Measured properties

NbC (298 K) by measurement -> resistivity 35 μΩ cm
Sn (β, 273 K) by measurement -> resistivity 11 μΩ cm
Pb (373 K) by measurement -> resistivity 27.02 μΩ cm
W (cubic, 293 K) by measurement -> resistivity 5.48 μΩ cm
Ir (fcc, 273 K) by measurement -> resistivity 4.71 μΩ cm
K (ideal, residual resistivity subtracted, 295 K) by measurement -> resistivity 7.19 μΩ cm
Zn (150 K) by measurement -> resistivity 2.71 μΩ cm
Ni (273 K) by measurement -> resistivity 5.88 μΩ cm
Fe0.856Ni0.144 (400 K) by measurement -> resistivity 37.3 μΩ cm
Ti (ideal resistivity, 295 K) by measurement -> resistivity 43.1 μΩ cm
Os (P63/mmc, hcp, 298 K) by measurement -> resistivity 8.1 μΩ cm
WSi2 (film, interconnect layer) by measurement -> resistivity 70 μΩ cm